Laboratory data

Ca4Mg(HAsO4)2(AsO4)2(H2O)11 (picropharmacolite) | experimental | unit cell a = 13.547 Å, b = 13.5 Å, c = 6.71 Å